| composition | density [g/cm³], experimental |
|---|---|
| BaMg(CO3)2 (norsethite) | 3.837 |
| Al2Si2O5(OH)4 (kaolinite, given as specific gravity) | 2.6 |
| Mn (293 K) | 7.49 |
| Cu0.706Zn0.294 (polycrystal) | 8.51 |
| KClO3 | 2.337 |
| Pu (I4/mmm, δ′, 738 K) | 16 |
| Mg5Si2O8(OH)2 (chondrodite, X-ray density) | 3.06 |
| SiC (moissanite, hexagonal) | 3.16 |
| Rb2Cu(SO4)2(H2O)6 (monoclinic) | 2.57 |
| NaZn2(OH)(MoO4)2(H2O) (C2/m, calculated from X-ray cell) | 4.089 |
| K2MnF5(H2O) (P21/m) | 2.75 |
| KAuCl4 (monoclinic) | 3.75 |
| Gd (printed as specific gravity) | 7.898 |
| BiS | 7.7 |
| K2PbClGa7S12 (orthorhombic, calculated from X-ray cell) | 3.556 |
| Si3N4 (ceramic, engineering ceramic, approximate) | 3.2 |
| TiO2 (P42/mnm, rutile) | 4.29 |
| Ti45Zr20Be35 (amorphous) | 4.59 |
| U0.958Zr0.042Al2 (Fd-3m, MgCu2 type (C15)) | 8.2 |
| Mn4Nb2O9 (P-3c1, 298 K) | 5.19 |
| Cu2CdSnS4 (tetragonal, experimental) | 4.75 |
| CuO (C2/c, tenorite, from X-ray cell) | 6.515 |
| FeSO4(OH)(H2O)3 (amarantite, calculated from unit cell) | 2.197 |
| Se (P3121, trigonal (metallic, gray), X-ray density, 293 K) | 4.807 |
| CaAl4O7 (monoclinic) | 2.86 |
| BaLi2Si (Pmmn, X-ray density) | 2.99 |
| Se (gray, 298 K) | 4.809 |
| AmO2 (cubic) | 11.7 |
| Mo2N | 9.441 |
| CaSO4(H2O)0.5 (β-hemihydrate) | 2.63 |
| YN | 5.887 |
| Mn2AsO4(OH) (sarkinite) | 4.13 |